Experimental results

[lab-measured] PbSbO2Cl (Cmcm, nadorite, calculated from X-ray cell): density = 7.1 g/cm³
[lab-measured] SiO2 (amethyst): density = 2.6 g/cm³
[lab-measured] Mg3(PO4)2(H2O)8 (bobierrite): density = 2.2 g/cm³
[lab-measured] Mo2C: density = 9.2 g/cm³
[lab-measured] Ir (at STP): density = 23 g/cm³
[lab-measured] MnO (manganosite): density = 5.4 g/cm³
[lab-measured] SiO2 (amorphous, lechatelierite, approximate): density = 2.2 g/cm³
[lab-measured] In: density = 7.3 g/cm³
[lab-measured] FeO(OH) (goethite (α)): density = 4.3 g/cm³
[lab-measured] CoSi (cubic): density = 6.7 g/cm³
[lab-measured] Mg2InSbO6 (rhombohedral Mg3TeO6 type): density = 5.4 g/cm³
[lab-measured] RhPSe (pyrite type, ordered, 298 K): density = 7.3 g/cm³
[lab-measured] Ca5(SiO4)2CO3 (P21/c, spurrite, calculated from X-ray cell): density = 3 g/cm³
[lab-measured] Be3Al2Si6O18 (P6/mcc, beryl, natural emerald): density = 2.7 g/cm³
[lab-measured] Ag (wrought metal): density = 10 g/cm³
[lab-measured] Pb7Sb12S25 (P-1, robinsonite, synthetic crystals): density = 5.3 g/cm³
[lab-measured] TiO2 (P42/mnm, rutile, natural mineral, typical average): density = 4.2 g/cm³
[lab-measured] VSi2 (P6222, C40): density = 4.6 g/cm³
[lab-measured] CoTe (hexagonal, 298 K): density = 8.8 g/cm³
[lab-measured] Y2Co17: density = 8 g/cm³
[lab-measured] NaMg(H2O)2BP2O8(H2O) (hexagonal, calculated from X-ray cell): density = 2.4 g/cm³
[lab-measured] TiO2 (I41/amd, anatase, specific gravity of mineral): density = 3.9 g/cm³
[lab-measured] TiAl (L10): density = 3.8 g/cm³
[lab-measured] BiCl3 (given as specific gravity): density = 4.8 g/cm³
[lab-measured] TeBr4 (monoclinic, X-ray density): density = 4.3 g/cm³
[lab-measured] AgI (iodyrite): density = 5.7 g/cm³
[lab-measured] Cs2Hg6Se7 (tetragonal, X-ray density): density = 7.4 g/cm³
[lab-measured] SeO3 (tetragonal, 298 K): density = 3.4 g/cm³
[lab-measured] NaAlSi3O8 (analbite, at STP): density = 2.6 g/cm³
[lab-measured] Mn2SiO4 (Pnma, tephroite (olivine type), X-ray density, 298 K): density = 4.2 g/cm³
[lab-measured] BaCO3 (Pnma, witherite, measured specific gravity): density = 4.3 g/cm³
[lab-measured] Zr(IO3)4 (tetragonal, 298 K): density = 5 g/cm³